CuSO4(H2O)5 (chalcanthite) | measured | unit cell a = 7.155 Å, b = 10.71 Å, c = 5.955 Å
Na2MgFeF7 (orthorhombic weberite type, 298 K) | measured | unit cell a = 7.25 Å, b = 10.26 Å, c = 7.49 Å